Fe0.65(Ni0.87Mn0.13)0.35 (paramagnetic-state modulus) | experimental | shear modulus 82 GPa